Reported measurements

Experiments find that InP (F-43m, 1e+17 carriers per cm³, zincblende, 77 K) has an electron mobility of 4000 cm²/(V s).

Experiment gives GaAs (n-type, ND 5.02e14, NA 1.36e14 cm-3, Hall, 77 K) an electron mobility of 107000 cm²/(V s).

Experiments find that PbSe (film, 7e+17 carriers per cm³, n-type evaporated polycrystalline film, 0.3 um thick, 298 K) has an electron mobility of 1000 cm²/(V s).

Experiments find that FeSi2 (Co-doped n-type, Hall, 300 K) has an electron mobility of 0.31 cm²/(V s).

Experiment gives SnO2 (film, 5.3e+19 carriers per cm³, sputtered at 500 C substrate, Hall, 298 K) an electron mobility of 14.9 cm²/(V s).

Experiment gives GaSb (highest experimental value, Hall, 77 K) an electron mobility of 10000 cm²/(V s).

Experiments find that Bi2S3 (Pnma, orthorhombic) has an electron mobility of 200 cm²/(V s).

Experiments find that C (diamond, drift, 300 K) has an electron mobility of 1800 cm²/(V s).

Experiment gives Fe2O3 (approximate, 298 K) an electron mobility of 0.1 cm²/(V s).

Experiment gives ZnIn2S4 (R3m, n-type, rough guide value, 298 K) an electron mobility of 20 cm²/(V s).

Experiments find that Si (Fd-3m, diamond cubic, typical maximum observed, 300 K) has an electron mobility of 1360 cm²/(V s).

Experiment gives SiC (4H, along c) an electron mobility of 800 cm²/(V s).

Experiments find that ZnTe (measured on illuminated samples, 298 K) has an electron mobility of 340 cm²/(V s).

Experiment gives PbTe (n-type doped, literature value, 298 K) an electron mobility of 1400 cm²/(V s).

Experiment gives InSb (drift, 300 K) an electron mobility of 80000 cm²/(V s).

Experiment gives GaAs (low-field) an electron mobility of 9200 cm²/(V s).

Experiments find that GaP (highest experimental value, Hall, 77 K) has an electron mobility of 2700 cm²/(V s).

Experiment gives GaSb (purest material, drift, 300 K) an electron mobility of 5000 cm²/(V s).

Experiments find that InSb (n-type, doped, 295 K) has an electron mobility of 55000 cm²/(V s).

Experiment gives In0.53Ga0.47As (pure material) an electron mobility of 14000 cm²/(V s).

Experiments find that ZnSe (1e+17 carriers per cm³, n-type, Al-based dopant, Hall, 298 K) has an electron mobility of 460 cm²/(V s).

Experiment gives Ga2Te3 (sphalerite, 298 K) an electron mobility of 50 cm²/(V s).

Experiment gives InP (film, 7e+14 carriers per cm³, n-type, unintentionally doped, MBE epitaxial layer, 77 K) an electron mobility of 34000 cm²/(V s).

Experiment gives Si (high purity, 300 K) an electron mobility of 1350 cm²/(V s).